{"formula": "PdS2 (298 K)", "source": "experimental", "standard entropy [cal/(mol K)]": 21}
{"formula": "Li (298 K)", "source": "experimental", "standard entropy [cal/(mol K)]": 6.9}
{"formula": "HgI2 (coccinite, 298 K)", "source": "experimental", "standard entropy [cal/(mol K)]": 42}
{"formula": "SiO2 (α-tridymite, 298.15 K)", "source": "experimental", "standard entropy [cal/(mol K)]": 10}
{"formula": "SrF2 (298 K)", "source": "experimental", "standard entropy [cal/(mol K)]": 20}
{"formula": "Ti2O3 (α, 298 K)", "source": "experimental", "standard entropy [cal/(mol K)]": 19}
{"formula": "FeCl3 (298 K)", "source": "experimental", "standard entropy [cal/(mol K)]": 35}
{"formula": "ZrF4 (β, monoclinic, 298.15 K)", "source": "experimental", "standard entropy [cal/(mol K)]": 25}
{"formula": "Ca (α, 298 K)", "source": "experimental", "standard entropy [cal/(mol K)]": 10}
{"formula": "WO2Cl2 (298 K)", "source": "experimental", "standard entropy [cal/(mol K)]": 48}
{"formula": "Zn (298 K)", "source": "experimental", "standard entropy [cal/(mol K)]": 10}